{"formula": "CoCr2O4 (cubic)", "source": "measured", "unit cell": "a = 8.32 Å"}
{"formula": "HgAl2S4 (tetragonal, chalcopyrite type)", "source": "measured", "unit cell": "c = 10.26 Å"}
{"formula": "NaCl", "source": "measured", "unit cell": "a = 5.62 Å"}
{"formula": "KAlGeO4 (D-phase)", "source": "measured", "unit cell": "a = 18.43 Å, c = 8.6 Å"}
{"formula": "Ga2O3 (ε, pseudo-hexagonal cell)", "source": "measured", "unit cell": "a = 2.9 Å"}
{"formula": "GeAs2 (orthorhombic GeAs2 type)", "source": "measured", "unit cell": "c = 3.73 Å"}
{"formula": "Ca2(H2O)10Al4Si12O32 (goosecreekite)", "source": "measured", "unit cell": "b = 17.56 Å, c = 7.35 Å"}
{"formula": "SbAs (R-3m, stibarsen)", "source": "measured", "unit cell": "a = 4.04 Å, c = 10.96 Å"}
{"formula": "MgF2 (P42/mnm)", "source": "measured", "unit cell": "a = 4.62 Å, c = 3.05 Å"}
{"formula": "Cu2NiGeS4 (orthorhombic)", "source": "measured", "unit cell": "c = 10.47 Å"}
{"formula": "KCoF3 (Pm-3m, cubic perovskite type (E21))", "source": "measured", "unit cell": "a = 4.08 Å"}
{"formula": "ZrC (cubic)", "source": "measured", "unit cell": "a = 4.7 Å"}
{"formula": "La0.23Ce0.21Pr0.19Nd0.19Sm0.17OBiS2", "source": "measured", "unit cell": "c = 13.63 Å"}
{"formula": "InSb (polycrystal, orthorhombic, metastable high-pressure phase quenched to 1 atm, temperature approximate, 77 K)", "source": "measured", "unit cell": "a = 3.02 Å, b = 5.89 Å, c = 3.22 Å"}
{"formula": "Si0.25V0.70Cr0.05 (Pm-3n, A15)", "source": "measured", "unit cell": "a = 4.71 Å"}
{"formula": "Na1.2K2.8Al4Si14O36(H2O)14.4 (zeolite T)", "source": "measured", "unit cell": "a = 13.21 Å, c = 7.58 Å"}
{"formula": "ErGeLi (P-62m, Fe2P type)", "source": "measured", "unit cell": "a = 6.96 Å, c = 4.02 Å"}
{"formula": "KNbO3 (P4mm, tetragonal, 493 K)", "source": "measured", "unit cell": "a = 4 Å"}
{"formula": "ZnMn2Se4 (Fd-3m, spinel)", "source": "measured", "unit cell": "a = 10.9 Å"}
{"formula": "MoC0.5 (α-Mo2C, orthorhombic, carbon ordered)", "source": "measured", "unit cell": "a = 4.74 Å, b = 6.02 Å, c = 5.22 Å"}
{"formula": "Tl4O3 (monoclinic)", "source": "measured", "unit cell": "c = 7.61 Å"}
{"formula": "K2CuCl4(H2O)2 (P42/mnm, tetragonal (H4_1))", "source": "measured", "unit cell": "a = 7.45 Å, c = 7.91 Å"}
{"formula": "MgH2 (P42/mnm, α, rutile)", "source": "measured", "unit cell": "a = 4.5 Å, c = 3.01 Å"}
{"formula": "Cu2Pb5(SO4)3(CO3)(OH)6 (caledonite)", "source": "measured", "unit cell": "b = 7.14 Å"}
{"formula": "CaCO3 (aragonite, Pcmn setting)", "source": "measured", "unit cell": "a = 7.96 Å, b = 4.96 Å, c = 5.74 Å"}
{"formula": "BaAl1.6TmSi2.4O1.6N5.4 (hexagonal)", "source": "measured", "unit cell": "a = 6.1 Å, c = 9.93 Å"}
{"formula": "Mg(N3)2(H2O)6", "source": "measured", "unit cell": "a = 6.44 Å, b = 11.34 Å, c = 13.34 Å"}
{"formula": "Ag2MnSnS4 (monoclinic, alternative cell setting with beta near 90 deg)", "source": "measured", "unit cell": "a = 6.7 Å, b = 6.99 Å, c = 8.22 Å"}
{"formula": "SrHfO3 (perovskite)", "source": "measured", "unit cell": "a = 4.07 Å"}
{"formula": "Au", "source": "measured", "unit cell": "a = 4.07 Å"}
{"formula": "WC (hexagonal)", "source": "measured", "unit cell": "a = 2.89 Å, c = 2.83 Å"}
{"formula": "CoAs3 (Im-3, skutterudite)", "source": "measured", "unit cell": "a = 8.2 Å"}